Laboratory data

| formula | optical gap [eV], lab-measured |
|---|---|
| CdSe (P63mc, wurtzite, approximate value, 298 K) | 1.7 |